Values from experiment

Experiment gives Ce3Fe25.0Cr4.0 (Fe site group 3 of 5, for Fe, 4.2 K) a quadrupole splitting of 0.01 mm/s. Experiment gives Y2Fe14B (4e site, for Fe, 298 K) a quadrupole splitting of 0.28 mm/s. Experiments find that Gd2Fe14B (16k1 site, for Fe, 298 K) has a quadrupole splitting of 0.37 mm/s. Experiment gives FeCO3 (siderite, natural mineral in waste coal, for Fe) a quadrupole splitting of 1.78 mm/s. Experiment gives Cu0.5Co0.5Fe1.97Sm0.03O4 (Fd-3m, powder, spinel, A site, magnetically split sextet, for Fe, 298 K) a quadrupole splitting of 0.0594 mm/s. Experiments find that SnO (amorphous, film, as-deposited, film also contains SnO2 and Sn, for Sn, 295 K) has a quadrupole splitting of 1.82 mm/s. Experiments find that FeCO3 (siderite, natural mineral in paleosol topsoil, for Fe, 85 K) has a quadrupole splitting of 1.98 mm/s. Experiment gives TbNiSn (orthorhombic, Sn on the Sn site, for Sn, 298 K) a quadrupole splitting of 0.75 mm/s.